Li2SnS3 is a semiconductor. Its band gap is 2.38 eV.

For Li2PbGeS4, the band gap is around 2.41 eV.